compound & method & density [g/cm³] \\
\hline
Ca2MgSi2O7 (P-421m, melilite, calculated from unit cell) & experiment & 2.944 \\
ZnMoTeO6 (orthorhombic, from X-ray cell) & experiment & 5.412 \\
HfSiO4 (I41/a, scheelite type) & experiment & 7.76 \\
Dy2S3 (cubic, theoretical density) & experiment & 6.54 \\
CdGaF5(H2O)7 (298 K) & experiment & 2.79 \\
MnWO4 & experiment & 7.2 \\
Ce (rounded value, 298 K) & experiment & 6.9 \\
Sb2O3 (Pccn, valentinite, 298 K) & experiment & 5.8292 \\
CaSiO3 (wollastonite) & experiment & 2.84 \\
(PNCl2)3 (orthorhombic) & experiment & 1.98 \\
Rb2ThO3 (rhombohedral, X-ray density) & experiment & 6.24 \\
MgSO3(H2O)3 (orthorhombic) & experiment & 2.117 \\